{"formula": "NiSO4 (orthorhombic, 298 K)", "source": "measured", "standard entropy [J/(mol K)]": 101.3}
{"formula": "TeO2 (298 K)", "source": "measured", "standard entropy [J/(mol K)]": 69.89}
{"formula": "Ag2FeSnSe4 (first of two phase regions, 298 K)", "source": "measured", "standard entropy [J/(mol K)]": 327}
{"formula": "Cu2S (chalcocite, 298.15 K)", "source": "measured", "standard entropy [J/(mol K)]": 116.2}
{"formula": "PbSO4 (Pnma, BaSO4 type, 298 K)", "source": "measured", "standard entropy [J/(mol K)]": 149}
{"formula": "Mo (298 K)", "source": "measured", "standard entropy [J/(mol K)]": 29}
{"formula": "Mg(OH)2 (P-3m1, brucite, 298 K)", "source": "measured", "standard entropy [J/(mol K)]": 63.11}
{"formula": "GaTe (C2/m, 298 K)", "source": "measured", "standard entropy [J/(mol K)]": 85.4}
{"formula": "ZnBr2 (tetragonal)", "source": "measured", "standard entropy [J/(mol K)]": 136}
{"formula": "NaH (298 K)", "source": "measured", "standard entropy [J/(mol K)]": 40}
{"formula": "WOCl4 (I4, 298.15 K)", "source": "measured", "standard entropy [J/(mol K)]": 172.8}
{"formula": "NaCN (cubic)", "source": "measured", "standard entropy [J/(mol K)]": 115.6}
{"formula": "Na2O2 (298 K)", "source": "measured", "standard entropy [J/(mol K)]": 95}
{"formula": "PbSe (second-law value extrapolated from high temperature, 298.15 K)", "source": "measured", "standard entropy [J/(mol K)]": 108.7}
{"formula": "Sc (298 K)", "source": "measured", "standard entropy [J/(mol K)]": 34.78}
{"formula": "CaAl2SiO6 (Ca-Al pyroxene, 298 K)", "source": "measured", "standard entropy [J/(mol K)]": 141.4}
{"formula": "FeCr2O4 (Fd-3m, spinel, 298 K)", "source": "measured", "standard entropy [J/(mol K)]": 146.9}
{"formula": "Ag (Fm-3m, fcc, 298 K)", "source": "measured", "standard entropy [J/(mol K)]": 42.7}
{"formula": "Al2Si2O5(OH)4 (kaolinite, 298.15 K)", "source": "measured", "standard entropy [J/(mol K)]": 200.4}
{"formula": "Ca4Al2(OH)14(H2O)12 (AFm, 298 K)", "source": "measured", "standard entropy [J/(mol K)]": 1120}
{"formula": "Ti3O5 (298 K)", "source": "measured", "standard entropy [J/(mol K)]": 127.15}
{"formula": "SnO (298 K)", "source": "measured", "standard entropy [J/(mol K)]": 57}
{"formula": "HfCl4 (298.15 K)", "source": "measured", "standard entropy [J/(mol K)]": 190.61}
{"formula": "Ga (298 K)", "source": "measured", "standard entropy [J/(mol K)]": 40.88}
{"formula": "CsAl(SO4)2(H2O)12 (298 K)", "source": "measured", "standard entropy [J/(mol K)]": 686}
{"formula": "OsS2 (cubic, 298 K)", "source": "measured", "standard entropy [J/(mol K)]": 55}
{"formula": "ZrI3 (298 K)", "source": "measured", "standard entropy [J/(mol K)]": 204.6}
{"formula": "Ca(PO3)2 (298 K)", "source": "measured", "standard entropy [J/(mol K)]": 145.9}
{"formula": "Tm (P63/mmc, hcp, 298 K)", "source": "measured", "standard entropy [J/(mol K)]": 74.01}
{"formula": "OsO2 (tetragonal, 298 K)", "source": "measured", "standard entropy [J/(mol K)]": 51.9}
{"formula": "FeS (pyrrhotite-α, 298 K)", "source": "measured", "standard entropy [J/(mol K)]": 60.29}
{"formula": "As2O3 (cubic (arsenolite), 298 K)", "source": "measured", "standard entropy [J/(mol K)]": 107}